formula, source, melting point [°C]
WO2Cl2 (orthorhombic), measured, 265
SnF2 (monoclinic), measured, 213
LiHg (approximate), measured, 590
Sr, measured, 771
BaS, measured, 2200
BaB6, measured, 2270
TiCu (congruent), measured, 985
HfC (cubic face-centered), measured, 3700
YC, measured, 1950
BaB8O13 (congruent), measured, 889
"V6Ga7 (gamma (gamma-brass related, bcc), incongruent)", measured, 1110
RbBr, measured, 690